Laboratory data

compound, source, Néel temperature [K]
CsCuCl3, measured, 10.5
"HoRu2Al10 (Cmcm, YbFe2Al10 type)", measured, 5.2
"Rb2MnCl4 (I4/mmm, K2NiF4 type)", measured, 56.5
Ce5Rh4, measured, 0.85
Gd0.42Dy0.58 (apparent), measured, 216.6
CrSb (hexagonal), measured, 723
"ErNiAl (P-62m, polycrystal, ZrNiAl type, zero field)", measured, 5.6
"Cr0.8Mn0.2Sb (P63/mmc, NiAs type, ferromagnetic-antiferromagnetic transition at 170-180 K)", measured, 588
FeF3, measured, 363
"YbAs (Fm-3m, NaCl type)", measured, 0.49
"Mn (I-43m, α)", measured, 100
V5O9, measured, 28.8